The accepted value for the forbidden gap of Nb3Se5Cl7 is 1.49 eV.

IrNb is a metallic conductor, and has no forbidden gap.

What is the forbidden gap of Nb3Se4? It has none, as it is a metal.

What is the forbidden gap of CuNb2O6? It is around 1.9 eV.